Reported measurements

compound, source, shear modulus [GPa]
"Ir (quasi-isotropic, 298 K)", measured, 222.79
"SiO2 (amorphous, 293 K)", measured, 31.38
Pd (face-centered cubic), measured, 51.1
"Al3Ti (I4/mmm, polycrystal, tI8, average of single-crystal constants)", measured, 93